Laboratory data

When PbCrO4 (crocoite) is measured, the unit cell is a = 7.11 Å, b = 7.41 Å, c = 6.77 Å.
When Cd3As2 (tetragonal) is measured, the unit cell is a = 8.95 Å, c = 12.65 Å.
Researchers measured Bi2O3 (monoclinic) and found that its unit cell is a = 5.83 Å, b = 8.14 Å, c = 7.48 Å.
Researchers measured PbO (P4/nmm, litharge (red, α, B10 type)) and found that its unit cell is a = 3.95 Å.
Researchers measured (Lu0.5Y0.5)3Al5O12 (lightly Pr-doped, nominal composition) and found that its unit cell is a = 11.96 Å.
When Tl0.56Pb0.56Sr2Ca1.88Cu3O9 (P4/mmm, Tl1223) is measured, the unit cell is a = 3.81 Å, c = 15.23 Å.
Researchers measured Lu (α, hP2, 298 K) and found that its unit cell is a = 3.51 Å, c = 5.55 Å.
When LaSn3 (powder, 293 K) is measured, the unit cell is a = 4.77 Å.